Values from experiment

compound & method & Vickers hardness [kgf/mm²] \\
\hline
Fe (673 K) & experiment & 45 \\
Pt0.798Ir0.202 (polycrystal, annealed) & experiment & 200 \\
Ni (film, pulse jet-electrodeposited coating, no particles) & experiment & 431.1 \\
Ag (polycrystal, annealed 600 C, 99.9% pure) & experiment & 25 \\
NH4Al(SO4)2(H2O)12 (load 0.02 N, 10 s) & experiment & 74.9 \\
CrB2 (microhardness, load-dependent, approximate guide value) & experiment & 1800 \\
Dy (P63/mmc, α, hcp, 298 K) & experiment & 44 \\
Nb (Im-3m, bcc, 1473 K) & experiment & 16 \\
Ti0.571N0.429 (film, as deposited, 2.7 um coating, compressive stress 1.25 GPa) & experiment & 4900 \\
Al2O3 (R-3c, α (corundum), microhardness) & experiment & 2300 \\
HgS (cinnabar, mean of range 61-99) & experiment & 77 \\
CaF2 (Fm-3m, fluorite) & experiment & 200 \\